Values from experiment

| compound | unit cell, experimental |
|---|---|
| Mg3Si4O10(OH)2 (talc) | a = 5.29 Å |
| NaAlSiO4 (polycrystal, calcium ferrite type, quenched to ambient pressure, 298 K) | b = 8.68 Å |
| SnO2 (powder) | a = 4.74 Å, c = 3.19 Å |
| Tl2CaFe(NO2)6 (J2_1 or related type, cubic) | a = 10.32 Å |
| Sc2Cu2O5 (Ho2Cu2O5 type) | a = 12.04 Å, b = 10.45 Å, c = 3.22 Å |
| Cu0.66P8Ti11.34 (orthorhombic) | a = 18.6 Å, b = 9.38 Å, c = 3.44 Å |
| Nb0.8Mo0.2S2 (R3m, 3R) | a = 3.31 Å, c = 17.97 Å |
| Ni5Cr3Si2 (cubic) | a = 6.12 Å |
| Cd0.66Mn2.34Fe(PO4)3 (alluaudite, 293 K) | a = 12.16 Å, b = 12.62 Å, c = 6.43 Å |
| PtMnSb (F-43m, film, C1b, nanocrystalline, laser-crystallised from amorphous film) | a = 6.17 Å |
| CuAgS (stromeyerite, orthorhombic) | a = 4.06 Å, b = 6.66 Å, c = 7.99 Å |
| SmCo10SiC0.5 (I41/amd, BaCd11 type) | a = 9.87 Å, c = 6.4 Å |
| Ba2NdBiO6 (powder, cubic) | a = 8.7 Å |
| Ti0.99Mo (Im-3m, powder, bcc, nominal composition, hydrogen-free, annealed, 298 K) | a = 3.18 Å |
| PbFe6(SO4)4(OH)12 (plumbojarosite, natural) | a = 7.31 Å |
| Si3N4 (α) | a = 7.75 Å |
| Ag2SO4 (orthorhombic) | a = 5.83 Å, b = 12.68 Å, c = 10.27 Å |
| Lu2S3 (R-3c, ε, Al2O3 structure) | a = 6.72 Å, c = 18.16 Å |
| Sc (293 K) | a = 3.31 Å, c = 5.27 Å |
| Co(NH3)6(SO4)(ClO3) (K2PtCl6 type) | a = 10.8 Å |
| NiSb (P63/mmc, NiAs type) | a = 3.91 Å, c = 5.13 Å |
| Ca2FeMoO6 (298 K) | a = 5.41 Å, b = 5.52 Å, c = 7.7 Å |
| Th2(PO4)2(HPO4)(H2O) | a = 6.7 Å, b = 7.01 Å, c = 11.18 Å |
| Cr3B4 (D7_b (Ta3B4 type)) | a = 3 Å, b = 13.02 Å, c = 2.95 Å |
| In2.1Pb4Bi3.9Se13 (orthorhombic) | a = 22.27 Å, b = 27.49 Å, c = 4.14 Å |
| AlPO4(H2O)2 (variscite 2O) | a = 9.9 Å, b = 9.66 Å, c = 17.18 Å |
| Li4Ti5O12 (Fd-3m, spinel) | a = 8.36 Å |
| Li0.5Bi0.5MoO4 (I41/a, scheelite) | a = 5.23 Å, c = 11.5 Å |
| LiMnCrF6 (trigonal) | a = 8.66 Å, c = 4.73 Å |
| Na2Ti4O9 (monoclinic) | a = 17.38 Å, b = 3.78 Å, c = 11.99 Å |
| ErBa2Cu3O6.08 (P4/mmm, tetragonal, 10 K) | a = 3.85 Å, c = 11.79 Å |
| Na0.93WO3 | a = 3.85 Å |